Reported measurements

SnO2 (cassiterite) | lab-measured | density 7 g/cm³